Reported measurements

formula	Curie-Weiss temperature (experimental) [K]
CeIr4B4 (P42/n, NdCo4B4 type)	-16
NiPt (P4/mmm, L1_0, ordered, annealed at 580 C, unirradiated)	-176
LuMn2O5 (Curie-Weiss fit above 55 K)	-415
PrMg (Pm-3m, cubic)	-10
Ce3PdIn11 (P4/mmm, along c)	-34
GdPdSb (P63/mmc, CaIn2 type)	-14
CsO3	-10
Sn2Mn2O7 (monoclinic)	36
VF2 (P42/mnm, rutile)	-90
Mn5Ga7 (688 to 893 K)	-273
USb	140
MnAs (P63/mmc, NiAs type)	283